formula & method & activation energy of diffusion [eV] \\
\hline
Mo (for Re) & experiment & 4.9002 \\
SiO2 (amorphous, film, nitrogen ambient, for As) & experiment & 3.7 \\
Fe0.921O (polycrystal, for Fe, 973 to 1273 K) & experiment & 1.31 \\
GaAs (intrinsic, As-rich 1 atm; 4 eV group of bimodal data, fit includes Al-Ga interdiffusion, for Ga) & experiment & 4 \\
W (for H) & experiment & 0.39 \\
TaH0.75 (β, above -30 C, for H) & experiment & 0.25 \\
Si (for Sb, 1368 to 1653 K) & experiment & 3.95 \\
K0.61Na0.39AlSi3O8 (alkali feldspar, QFM oxygen buffer, for Sr, along perpendicular to [001]) & experiment & 4.6639 \\
Bi (self-diffusion, for Bi, along c) & experiment & 1.3 \\
U (γ, for U) & experiment & 1.1492 \\
ZnS (for Al, 1073 to 1273 K) & experiment & 1.28 \\
Pb (for Pb) & experiment & 1.22 \\
Si (amorphous, amorphised by Si ion implantation, for Si, 733 to 873 K) & experiment & 2.7 \\
InAs (self-diffusion, for As) & experiment & 4.45 \\
Si (intrinsic, substitutional dopant, for As) & experiment & 4.08 \\
MoSi2 (reactive diffusion, layer grown on Mo, for Si, 1473 to 1623 K) & experiment & 2.4978 \\